Reported measurements

Ru(NH3)5Cl3 (relative to Ru metal, for Ru, 4.2 K) by measurement -> isomer shift -0.53 mm/s
OsF6 (189Os 36.2 keV transition, relative to 189Ir metal source, for Os) by measurement -> isomer shift -0.78 mm/s
Sb (against SnO2 (121Sb), for Sb, 80 K) by measurement -> isomer shift -11.2 mm/s
Fe1.7Ti0.3O3 (ilmenite-hematite solid solution, against sodium nitroprusside, sextet with 50.0 T, Fe3+, for Fe, 298 K) by measurement -> isomer shift 0.52 mm/s
CoFeF5(H2O)2 (Fe3+ site, relative to metallic iron at RT, for Fe, 76 K) by measurement -> isomer shift 0.53 mm/s
AuAl2 (against 197Au in Pt source, for Au) by measurement -> isomer shift 5.97 mm/s
Fe0.951Ni0.049 (kamacite, relative to α-Fe at 295 K; phase in Bilibino meteorite, for Fe, 295 K) by measurement -> isomer shift 0.029 mm/s
Fe2(SO4)3 (monoclinic, relative to α-iron foil, Fe(2) site, for Fe, 27.9 K) by measurement -> isomer shift 0.6 mm/s